Cu2SnTe3 (298 K) by measurement -> formation enthalpy -118.7 kJ/mol
ZnO (298 K) by measurement -> formation enthalpy -348.5 kJ/mol
Li3N (298 K) by measurement -> formation enthalpy -164.6 kJ/mol
Al(OH)3 (P21/c, gibbsite, 298.15 K) by measurement -> formation enthalpy -1282 kJ/mol
Mn3Si (298 K) by measurement -> formation enthalpy -114 kJ/mol
Na0.53WO3 by measurement -> formation enthalpy -972.8 kJ/mol
Sb2O3 (cubic, 298 K) by measurement -> formation enthalpy -686.2 kJ/mol
NH4VO3 (298 K) by measurement -> formation enthalpy -1053.1 kJ/mol
NaAl3Si3O10(OH)2 (paragonite, 298 K) by measurement -> formation enthalpy -5944.2 kJ/mol
NiSO4 by measurement -> formation enthalpy -891 kJ/mol
MgO (298 K) by measurement -> formation enthalpy -601 kJ/mol
(NH4)2ReCl6 by measurement -> formation enthalpy -1036 kJ/mol
SeOBr2 (298.15 K) by measurement -> formation enthalpy -140 kJ/mol
Mg3Si4O10(OH)2 (talc, 298 K) by measurement -> formation enthalpy -5903.3 kJ/mol
ZnO (P63mc, wurtzite, 298 K) by measurement -> formation enthalpy -348.5 kJ/mol
K2SO3 by measurement -> formation enthalpy -1119 kJ/mol